Measured properties

[measured] NaAlSi3O8 (albite, mineral, up to 10% anorthite): density = 2.62 g/cm³
[measured] CaSO4 (γ): density = 2.61 g/cm³
[measured] HfAl2: density = 7.532 g/cm³
[measured] Tc (298 K): density = 11.496 g/cm³
[measured] CoSO4 (Pnma, H0_9 type): density = 3.71 g/cm³
[measured] PbO2 (α (columbite)): density = 9.8 g/cm³
[measured] NbN0.479 (Nb2N, 300 K): density = 8.33 g/cm³
[measured] Si (293 K): density = 2.3263 g/cm³